Laboratory data

composition & method & reflectance [%] \\
\hline
Sb (at 546 nm, native antimony, R2, higher principal reflectance, in air) & experiment & 78 \\